## CaMgSiO4 (monticellite, 298 K)
Lab-measured results
standard entropy: 26.4 cal/(mol K)

## Fe2N (298 K)
Lab-measured results
standard entropy: 24.2 cal/(mol K)

## B (crystalline boron, 298 K)
Lab-measured results
standard entropy: 1.403 cal/(mol K)

## PbCl2 (298 K)
Lab-measured results
standard entropy: 32.5 cal/(mol K)

## Pt (face-centered cubic)
Lab-measured results
standard entropy: 10 cal/(mol K)

## MnCl2 (298 K)
Lab-measured results
standard entropy: 28 cal/(mol K)

## TaC (6.26% total carbon, free carbon content uncertain, 298.15 K)
Lab-measured results
standard entropy: 10.1 cal/(mol K)

## MnF2 (rutile, 298 K)
Lab-measured results
standard entropy: 22.05 cal/(mol K)

## BeS
Lab-measured results
standard entropy: 9.3 cal/(mol K)

## In2S3 (298 K)
Lab-measured results
standard entropy: 39.1 cal/(mol K)

## SiC (cubic, 298 K)
Lab-measured results
standard entropy: 3.97 cal/(mol K)

## CaHPO4(H2O)2 (298.15 K)
Lab-measured results
standard entropy: 47.1 cal/(mol K)